By experiment, one obtains for Bi2Sr2Ca2Cu3O10 (orthorhombic, unspecified oxygen excess) a unit cell of a = 5.41 Å, b = 5.39 Å.
By experiment, one obtains for Cr3P (I-4, D0_e) a unit cell of a = 9.189 Å, c = 4.559 Å.
Measurements on Cs4Ge4Se10 (monoclinic) yield a unit cell of a = 16.348 Å, b = 16.49 Å, c = 9.771 Å.
By experiment, one obtains for Zr94Sc11Y1O206 (t' (tetragonal), pseudo-cubic fluorite-type cell) a unit cell of a = 5.089 Å, c = 5.118 Å.